Values from experiment

By experiment, one obtains for Fe0.1Ni0.9 (γ, chemical interdiffusion, for Ni, 1273 to 1563 K) an activation energy of diffusion of 74.8 kcal/mol.
By experiment, one obtains for Co0.90Cr0.10 (for Co) an activation energy of diffusion of 88 kcal/mol.
By experiment, one obtains for Ag0.7Zn0.3 (polycrystal, for Ag, 773 to 973 K) an activation energy of diffusion of 35.99 kcal/mol.
By experiment, one obtains for AgZn (Im-3m, β, A2 bcc, for Ag, 623 to 873 K) an activation energy of diffusion of 16.6 kcal/mol.
By experiment, one obtains for Fe0.9Ni0.1 (Fm-3m, gamma, chemical interdiffusion, for Ni, 1273 to 1563 K) an activation energy of diffusion of 76.2 kcal/mol.
By experiment, one obtains for Cu (Fm-3m, fcc, for Zn) an activation energy of diffusion of 45.6 kcal/mol.
By experiment, one obtains for H2S (Phase I, for H2S) an activation energy of diffusion of 7.4 kcal/mol.
By experiment, one obtains for Fe (polycrystal, α, paramagnetic, for Sn, 1073 to 1183 K) an activation energy of diffusion of 53 kcal/mol.
By experiment, one obtains for Li (Im-3m, bcc, for Li, 333 to 443 K) an activation energy of diffusion of 12.6 kcal/mol.
Measurements on Be (polycrystal, for Ag, 923 to 1183 K) yield an activation energy of diffusion of 46.1 kcal/mol.
By experiment, one obtains for Zr (polycrystal, alpha, for Ta, 973 to 1073 K) an activation energy of diffusion of 70 kcal/mol.
By experiment, one obtains for Fe (α and δ, 500-850 C and 1410-1470 C combined, for N, 773 to 1743 K) an activation energy of diffusion of 18.9 kcal/mol.
By experiment, one obtains for Fe (Fm-3m, γ, for C) an activation energy of diffusion of 32 kcal/mol.
Measurements on Al0.42Ni0.58 (polycrystal, for In, 1273 to 1623 K) yield an activation energy of diffusion of 40.6 kcal/mol.
By experiment, one obtains for Ag (bulk self-diffusion, for Ag) an activation energy of diffusion of 44.3 kcal/mol.
By experiment, one obtains for Zr (β (bcc), low-temperature term of two-exponential fit, for Zr) an activation energy of diffusion of 30.7 kcal/mol.